Measured properties

[experimental] Mg2SiO4 (forsterite, 300 K): elastic constant C44 = 67 GPa